Reported measurements

composition & method & unit cell \\
\hline
Na7Pr6F31 (R-3, Na7Zr6F31 type, rhombohedral, hexagonal axes, along a) & experiment & a = 14.48 Å \\
Ba6NNa16 (Im-3m, 293 K) & experiment & a = 12.53 Å \\
CuAlInO4 (powder, hexagonal layered) & experiment & a = 3.31 Å, c = 24.34 Å \\
Ta3CuAl2C (Fd-3m, eta (filled Ti2Ni type)) & experiment & a = 11.62 Å \\